[measured] Al0.2Ga0.8N (film, E1, strained on GaN, in the basal plane): zone-centre LO phonon = 787.6 cm⁻¹
[measured] LiH (6Li isotope): zone-centre LO phonon = 1129 cm⁻¹
[measured] AlSb (F-43m, zincblende): zone-centre LO phonon = 340 cm⁻¹
[measured] InN (wurtzite, A1, 80 K): zone-centre LO phonon = 597 cm⁻¹